| composition | pressure derivative of the bulk modulus, measured |
|---|---|
| GeS (alpha-SnS type) | 5 |